Experimental results

formula	elastic constant C11 (experimental) [GPa]
Ti0.27V0.73 (Im-3m, β (bcc))	192.27